Values from experiment

Researchers measured MnCl2(H2O)2 (C2/m, at 589 nm, middle principal value) and found that its refractive index is 1.613.

Researchers measured SiO2 (amorphous, at 500 nm, fused silica, 298 K) and found that its refractive index is 1.46.

When Fe2O3 (at 671 nm, hematite, along c) is measured, the refractive index is 2.78.

When Hg2OCl (at 671 nm, greatest principal value) is measured, the refractive index is 2.66.

Researchers measured MgSiO3 (at 589 nm, greatest principal value, 298 K) and found that its refractive index is 1.66.

When CaMg(CO3)2 (at 589 nm, dolomite, mean of principal indices) is measured, the refractive index is 1.622.

When Si (film, at 780 nm) is measured, the refractive index is 3.91.

Researchers measured SrCO3 (Pnma, at 589 nm, strontianite, least principal value) and found that its refractive index is 1.518.

When InSb (at 20000 nm) is measured, the refractive index is 3.869.

Researchers measured SiC (at 589 nm, moissanite, in the basal plane) and found that its refractive index is 2.654.

Researchers measured CeO2 (film, visible) and found that its refractive index is 2.35.

Researchers measured NaNO2 (at 546 nm, mm2, least principal value) and found that its refractive index is 1.347.

When Tl2SeO4 (Pnma, at 589 nm, orthorhombic, greatest principal value) is measured, the refractive index is 1.964.

When MgAlBO4 (at 589 nm, sinhalite, mean over directions) is measured, the refractive index is 1.685.

Researchers measured Gd4GeO8 (at 589 nm, greatest principal value) and found that its refractive index is 1.975.

When Zn (at 589.3 nm, bulk metal) is measured, the refractive index is 1.72.